The valence and conduction bands of LiYF4 are separated by around 10.3 eV. The valence and conduction bands of LiNbO3 are separated by approximately 4.0 eV.